Experimental results

compound, source, thermal conductivity [W/(m K)]
WSi2 (293 K), measured, 47.7
Pt0.44Rh0.56 (600 K), measured, 58.8
"Zn (pure, 293 K)", measured, 112
"C (monolayer, graphene, approximate, in the basal plane)", measured, 2000
Pt (1273 K), measured, 89.1
Al2O3 (hexagonal), measured, 42
MgO(Al2O3)3.5 (308 K), measured, 13.8
"Si0.7Ge0.3 (p-type, doped thermoelectric alloy, 900 K)", measured, 4.12